By experiment, one obtains for Ba5Fe5O14 (P63/mmc, 10H) a unit cell of a = 5.779 Å, c = 24.609 Å.
Measurements on Fe4N (Pm-3m, film, γ' antiperovskite, polycrystalline 163 nm film on Si(100)) yield a unit cell of a = 3.798 Å.
Measurements on NdMn7O12 (monoclinic perovskite-like) yield a unit cell of a = 7.504 Å, b = 7.366 Å, c = 7.504 Å.
Measurements on Zn(NH3)4B8H8 (P42/nmc) yield a unit cell of a = 7.503 Å, c = 10.784 Å.
Measurements on Ce0.5Th0.5S (Fm-3m, NaCl type) yield a unit cell of a = 5.721 Å.
Measurements on GeTe (γ, 669 K) yield a unit cell of a = 12.15 Å, b = 4.18 Å, c = 4.32 Å.
By experiment, one obtains for MnAu2 (I4/mmm, MoSi2 type) a unit cell of a = 3.37 Å.
By experiment, one obtains for Nd4(GeS4)3 (rhombohedral, hexagonal axes) a unit cell of a = 19.24 Å, c = 7.98 Å.
By experiment, one obtains for Mn2Zr (P63/mmc, MgZn2 type (C14)) a unit cell of a = 5.039 Å, c = 8.279 Å.
Measurements on CaSiO3 (α-wollastonite, triclinic) yield a unit cell of a = 7.94 Å, b = 7.32 Å, c = 7.07 Å.
Measurements on Ba2FeGe2O7 (P-421m, melilite type) yield a unit cell of a = 8.475 Å, c = 5.496 Å.
Measurements on Cu3Al (β, disordered bcc, high-temperature phase) yield a unit cell of a = 2.95 Å.
Measurements on Cu0.6Ge0.3Cr1.4Se3 (tetragonal, 70 mol% Cr2Se3) yield a unit cell of a = 11.987 Å.
By experiment, one obtains for Ba(BrO3)2(H2O) a unit cell of a = 9.66 Å, b = 7.92 Å, c = 9.06 Å.
By experiment, one obtains for Pu (β, 463 K) a unit cell of a = 9.284 Å, b = 10.463 Å, c = 7.859 Å.
By experiment, one obtains for PbEr3Nb6Cl15O6 (powder, cubic) a unit cell of a = 13.886 Å.
By experiment, one obtains for CrSb (P63/mmc, NiAs type) a unit cell of a = 4.118 Å, c = 5.471 Å.
Measurements on Te (P3121, γSe type, hP3) yield a unit cell of a = 4.44 Å, c = 5.92 Å.
Measurements on Na0.72B14.84 (orthorhombic NaB15 type) yield a unit cell of a = 5.847 Å, b = 8.401 Å, c = 10.285 Å.
Measurements on BaBr2(H2O) (orthorhombic) yield a unit cell of a = 9.434 Å, b = 11.65 Å, c = 4.606 Å.
Measurements on Am (hcp (α)) yield a unit cell of a = 3.468 Å, c = 11.241 Å.
By experiment, one obtains for Fe0.94Ge0.06 (α solid solution, heat treated at 1000 C) a unit cell of a = 2.873 Å.
Measurements on La0.9FePO (P4/nmm, ZrCuSiAs structure) yield a unit cell of a = 3.961 Å, c = 8.506 Å.
By experiment, one obtains for K1.95Rb1.05Mn2F7 (tetragonal) a unit cell of a = 4.215 Å, c = 21.96 Å.